Experimental results

Task: give the experimental result for Ti (298 K).
Answer: heat capacity 24.4 J/(mol K)